## HI (at the melting point)
Experimental results
heat of fusion: 2.9 kJ/mol

## LiBr
Experimental results
heat of fusion: 17.66 kJ/mol

## Sn (I41/amd, β-Sn (white))
Experimental results
heat of fusion: 7.0194 kJ/mol

## LiF
Experimental results
heat of fusion: 27.1 kJ/mol

## FeCl2
Experimental results
heat of fusion: 43.1 kJ/mol

## Na2SiO3
Experimental results
heat of fusion: 52.17 kJ/mol

## H2SO4(H2O)2
Experimental results
heat of fusion: 18.24 kJ/mol

## Cr
Experimental results
heat of fusion: 19 kJ/mol